Laboratory data

According to lab measurements, Rb3ThF7 (Fm-3m, cubic) has a unit cell of a = 9.62 Å.
According to lab measurements, Au47.2In37.2Gd15.6 (1/1 approximant, Tsai-type) has a unit cell of a = 15.07 Å.
In the laboratory, ZnTe shows a unit cell of a = 6.103 Å.
In the laboratory, Pd (Fm-3m, fcc) shows a unit cell of a = 3.881 Å.
According to lab measurements, Rb2SiF6 (Fm-3m, K2PtCl6 type) has a unit cell of a = 8.45 Å.
In the laboratory, K2Cr2O7 (lopezite) shows a unit cell of a = 7.5 Å, b = 13.4 Å, c = 7.38 Å.
According to lab measurements, CaB6 (Pm-3m, D2_1) has a unit cell of a = 4.154 Å.
In the laboratory, MgB2 (polycrystal, sintered 660 C 48 h, 298 K) shows a unit cell of a = 3.085 Å, c = 3.521 Å.